formula & method & melting point [°C] \\
\hline
Ag2S (argentite, cubic) & experiment & 825 \\
Cs3CrF6 & experiment & 1162 \\
NiO & experiment & 1950 \\
PbTe (rocksalt) & experiment & 925 \\
Os (P63/mmc, hexagonal close-packed) & experiment & 3050 \\
Fe47Se53 & experiment & 1070 \\
Ga2Pr3 (incongruent) & experiment & 852 \\
KZrF5 & experiment & 455 \\
Cu(NO3)2(H2O)6 (congruent, hydrate, metastable) & experiment & 25 \\
B2H6 & experiment & -165.6 \\
ZnF2 (P42/mnm, rutile) & experiment & 950 \\
Ho (hcp) & experiment & 1474 \\
Rh & experiment & 1959 \\
Mn & experiment & 1232 \\
CaCN2 & experiment & 1340 \\
Cu2ZnSnSe4 (incongruent, peritectic formation) & experiment & 796 \\
KNbOCl4 & experiment & 440 \\
Re & experiment & 3167 \\
KAlSiO4 (kalsilite) & experiment & 1750 \\
Se (grey) & experiment & 220 \\
CaSi2 & experiment & 1020 \\
ErCl3(H2O)6 & experiment & 164 \\
CsCoCl3 & experiment & 547 \\
NH4NO3(NH3)3 (solid) & experiment & -40 \\
GeAs (congruent) & experiment & 737 \\
Ru2Si & experiment & 1660 \\
N2O3 (solid) & experiment & -101 \\
Sn2SBr2 (hexagonal, incongruent) & experiment & 235 \\
FeAl2O4 & experiment & 1800 \\
Mg2SiO4 (forsterite, Cr4+-doped laser crystal) & experiment & 1895 \\
Al4Cu9 & experiment & 1030 \\
H2SeO4 (orthorhombic) & experiment & 60 \\